Experiment gives SbFe2(SiO4)2(OH) (chapmanite) a monoclinic angle β of 100.67 °. Experiments find that CaMn2Fe3(PO4)4(OH)3(H2O)2 (keckite, P21/a setting) has a monoclinic angle β of 110.5 °. Experiments find that TiS3 (ZrSe3 type) has a monoclinic angle β of 97.32 °. Experiment gives NaTiP2O7 (α) a monoclinic angle β of 116.54 °. Experiments find that Li2CO3 (zabuyelite) has a monoclinic angle β of 114.83 °. Experiments find that LiTa3O8 (L (low-temperature)) has a monoclinic angle β of 107.2 °. Experiment gives FeMoO4 (β (MnMoO4 type, monoclinic)) a monoclinic angle β of 106.31 °. Experiment gives FeWO4 (wolframite) a monoclinic angle β of 90.17 °. Experiments find that HCl(H2O)2 (monoclinic) has a monoclinic angle β of 100.5 °. Experiment gives K2Mo2P2O11 a monoclinic angle β of 97.95 °. Experiments find that Fe(OH)(SO4)(H2O)2 (butlerite) has a monoclinic angle β of 108.4 °. Experiment gives Al4Si4O10(OH)8 (metahalloysite) a monoclinic angle β of 100 °. Experiments find that KFeS2 (F5a type) has a monoclinic angle β of 113.2 °. Experiment gives KAl(BP2O8(OH)) (monoclinic) a monoclinic angle β of 102.89 °. Experiment gives Rh4Al13 (monoclinic, precipitate in decomposed melt-quenched Al-Rh alloy) a monoclinic angle β of 107.77 °. Experiment gives Pb(ClO3)2(H2O) a monoclinic angle β of 93.13 °.